Values from experiment

[experimental] (Pb0.6Ba0.4)Nb2O6 (ceramic): piezoelectric coefficient d31 = -90 pC/N
[experimental] Pb0.6Ba0.4Nb2O6 (ceramic): piezoelectric coefficient d31 = -56.7 pC/N
[experimental] PbZr0.52Ti0.48O3 (ceramic, tetragonal perovskite, poled, doped with 1% Nb2O5): piezoelectric coefficient d31 = -127 pC/N
[experimental] BaTiO3 (P4mm, tetragonal, [111]-poled engineered domains, 7 um domain size, along [111]): piezoelectric coefficient d31 = -176.2 pC/N
[experimental] BaTiO3 (321 K): piezoelectric coefficient d31 = -39 pC/N
[experimental] Pb(Zr0.54Ti0.46)O3 (ceramic, perovskite, poled, 298 K): piezoelectric coefficient d31 = -60.2 pC/N
[experimental] Pb(Zn0.3067Nb0.6133Ti0.08)O3 (poled along [111]): piezoelectric coefficient d31 = -20 pC/N
[experimental] Pb(Zn0.2933Nb0.5867)Ti0.12O3 (298 K): piezoelectric coefficient d31 = -210 pC/N
[experimental] Na0.5K0.5NbO3 (ceramic, orthorhombic perovskite, hot pressed, poled): piezoelectric coefficient d31 = -49 pC/N
[experimental] Ba0.917Ca0.083TiO3 (ceramic, tetragonal perovskite, poled): piezoelectric coefficient d31 = -58 pC/N
[experimental] PbZr0.53Ti0.47O3 (ceramic, poled): piezoelectric coefficient d31 = -71 pC/N
[experimental] Pb(Zn0.3333Nb0.6667)0.94Ti0.06O3: piezoelectric coefficient d31 = -1400 pC/N
[experimental] PbTi0.392Zr0.539V0.049Cd0.01W0.01O3 (ceramic, poled): piezoelectric coefficient d31 = -105 pC/N
[experimental] K0.5Na0.5NbO3 (doped with 1% Sr, magnitude only): piezoelectric coefficient d31 = 43 pC/N
[experimental] BaTiO3 (ferroelectric phase): piezoelectric coefficient d31 = -34 pC/N
[experimental] Pb0.94Sr0.06Ti0.47Zr0.53O3 (ceramic): piezoelectric coefficient d31 = -123 pC/N
[experimental] BaTiO3 (ceramic, magnitude only): piezoelectric coefficient d31 = 78 pC/N
[experimental] BaTiO3 (ceramic, poled Navy type IV ceramic, low field, 298 K): piezoelectric coefficient d31 = -56 pC/N
[experimental] PbTi0.48Zr0.52O3 (ceramic): piezoelectric coefficient d31 = -93.5 pC/N
[experimental] Pb(Zn0.3333Nb0.6667)0.92Ti0.08O3 ([001]C-poled): piezoelectric coefficient d31 = -1455 pC/N
[experimental] Gd2(MoO4)3 (orthorhombic, point group mm2): piezoelectric coefficient d31 = 1.5 pC/N
[experimental] BaTiO3 (near the ferroelectric transition, 390 K): piezoelectric coefficient d31 = -170 pC/N
[experimental] Ba0.92Pb0.08TiO3 (ceramic, poled): piezoelectric coefficient d31 = -70 pC/N
[experimental] (Pb0.85Nd0.10)(Ti0.99Mn0.01)O3 (ceramic, perovskite, poled ceramic, 298 K): piezoelectric coefficient d31 = -5.42 pC/N
[experimental] BaTiO3 (ceramic, poled): piezoelectric coefficient d31 = -80 pC/N
[experimental] BaTiO3 (ceramic, poled): piezoelectric coefficient d31 = -79 pC/N
[experimental] BaTiO3 (effective, [111]-poled multidomain, 8 um domains, along [111], 298 K): piezoelectric coefficient d31 = -159.2 pC/N
[experimental] BaTiO3 (tetragonal, poled, 293 K): piezoelectric coefficient d31 = -78.4 pC/N
[experimental] BaTiO3 (ceramic, poled, derived from measured e and cE): piezoelectric coefficient d31 = -79.04 pC/N
[experimental] BaTiO3 (ceramic, poled ceramic): piezoelectric coefficient d31 = -79 pC/N
[experimental] BaTiO3 (ceramic, poled ceramic, 298 K): piezoelectric coefficient d31 = -78.5 pC/N
[experimental] PbTiO3 (tetragonal perovskite, 298 K): piezoelectric coefficient d31 = -25 pC/N